Values from experiment

When GaN (acceptor, N site, doubly negative (D-band), for Zn) is measured, the defect level above the valence band is 1420 meV. When GaAs (acceptor, Ga site, for Zn) is measured, the defect level above the valence band is 31 meV. When GaN (donor, +/2+ transition, approximate, assignment from GL2 band, for N vacancy) is measured, the defect level above the valence band is 400 meV. When SiC (acceptor, shallowest reported value, approximate, polytype not restated (4H discussed), for Al) is measured, the defect level above the valence band is 190 meV. When SiC (P63mc, 6H, acceptor, for Be, 300 to 1000 K) is measured, the defect level above the valence band is 420 meV. When Ge (double acceptor, Bi doped, for divacancy-Bi complex) is measured, the defect level above the valence band is 160 meV. When GaN (film, acceptor, activation energy in Mg-doped layer, for Mg) is measured, the defect level above the valence band is 160 meV. Researchers measured C (Fd-3m, diamond, shallow acceptor, for B) and found that its defect level above the valence band is 370 meV. When SiC (F-43m, 3C, acceptor, for B, 4 K) is measured, the defect level above the valence band is 735 meV. When CdTe (acceptor, A center, for Cd vacancy-Al complex) is measured, the defect level above the valence band is 145 meV. Researchers measured GaAs (film, hole trap, apparent thermal activation energy, LPE layer, for Fe) and found that its defect level above the valence band is 520 meV. Researchers measured GaAs (acceptor, for C, 20 K) and found that its defect level above the valence band is 26.9 meV. Researchers measured GaAs (hole trap HB3, hole emission activation energy, LPE, for Fe) and found that its defect level above the valence band is 520 meV. Researchers measured SiC (P63mc, 6H, acceptor, cubic site, for Al) and found that its defect level above the valence band is 249 meV. When Ge (acceptor, ionisation energy, for Tl) is measured, the defect level above the valence band is 13.1 meV. When GaP (shallow acceptor, for C) is measured, the defect level above the valence band is 54.5 meV. When GaAs (acceptor, for Sn, 1.8 K) is measured, the defect level above the valence band is 167.2 meV. Researchers measured SiC (P63mc, 6H, acceptor, hexagonal-like site, for Ga) and found that its defect level above the valence band is 317 meV. When GaAs (acceptor, Ga site, low temperature, for Cd) is measured, the defect level above the valence band is 34.7 meV. Researchers measured Si (gold level near midgap, for Au) and found that its defect level above the valence band is 590 meV. When ZnO (film, wurtzite, acceptor, N concentration 2e18 cm-3, for N) is measured, the defect level above the valence band is 266 meV. When ZnSe (acceptor, for P) is measured, the defect level above the valence band is 700 meV. When GaN (P63mc, film, wurtzite, acceptor, approximate, for Cd) is measured, the defect level above the valence band is 550 meV. Researchers measured CdTe (acceptor ionization energy, Te site, for Sb) and found that its defect level above the valence band is 280 meV.